Laboratory data

formula	static permittivity (experimental)
MnWO4 (eps22 component, 5-500 kHz, 298 K)	14
GaAs (300 K)	14
Al2O3 (ceramic, 99.5% purity, at 8.5 GHz, 773 K)	9.8
SiO2 (quartz, AC cut, along AC-cut normal)	4.6
Pb(Zr0.3478Ti0.3922Ni0.052Zn0.0347Nb0.1733)O3 (ceramic, tetragonal perovskite, at 1 kHz, 130 nm grains, 99% dense, 298 K)	1640
Pr0.95Gd0.05TiNbO6 (ceramic, microwave frequency)	52
BaFe12O19 (ceramic, M-type hexaferrite, 6.5% porous, sintered with 3 wt% Bi2O3)	12
Al2O3 (trigonal, along c)	12
Al2O3 (ceramic, microwave substrate ceramic)	9.8
SiO2 (amorphous, approximate value)	3.8
BaZr0.35Ti0.65O3 (film, perovskite, at 100 kHz, zero field, polycrystalline film on Pt/Ti/SiO2/Si, 293 K)	419
SnSe (orthorhombic, distorted NaCl)	45
GaN (film)	9
TeO2 (paratellurite, constant stress, along c)	25
CaTi0.54Al0.23Ta0.23O3 (ceramic, at 8 GHz)	46
CaCuP2O7 (ceramic, at microwave frequency)	7.3
KTa0.65Nb0.35O3 (film, undoped thin film)	320
H2O (ice, 263 K)	94
Li3(Mg0.92Zn0.08)2NbO6 (ceramic, at microwave frequency)	17
K0.44Na0.52Li0.04Nb0.84Ta0.10Sb0.06O3 (ceramic, at 1 kHz)	1860
Bi0.78Ba0.22Fe0.74Zn0.02Ti0.24O3 (ceramic, perovskite, Mn-doped, poled, constant stress, 298 K)	260
Al2O3 (ceramic, antenna substrate material)	9.4
GaS (along c)	5.9
Al2O3 (at about 140 GHz)	10